{"formula": "Hf (polycrystal, commercially pure, 0.2-3% Zr, 293 to 1273 K)", "source": "measured", "linear thermal expansion coefficient [10⁻⁶/K]": 6.1}
{"formula": "Nb (bcc)", "source": "measured", "linear thermal expansion coefficient [10⁻⁶/K]": 7.2}
{"formula": "GaN (high-pressure grown, 294 K)", "source": "measured", "linear thermal expansion coefficient [10⁻⁶/K]": 3.1}
{"formula": "Os (P63/mmc, hcp, 298 to 773 K)", "source": "measured", "linear thermal expansion coefficient [10⁻⁶/K]": 5.47}
{"formula": "Al2O3 (ceramic, 99% alumina, sintered, not fully dense, 298 to 773 K)", "source": "measured", "linear thermal expansion coefficient [10⁻⁶/K]": 7.3}
{"formula": "SiO2 (birefringent crystal, not fused silica, along c)", "source": "measured", "linear thermal expansion coefficient [10⁻⁶/K]": 7.6}
{"formula": "Sr3B2SiO8 (powder, along b, 298 K)", "source": "measured", "linear thermal expansion coefficient [10⁻⁶/K]": 23.5}
{"formula": "Al2O3 (corundum, 273 to 1273 K)", "source": "measured", "linear thermal expansion coefficient [10⁻⁶/K]": 8.8}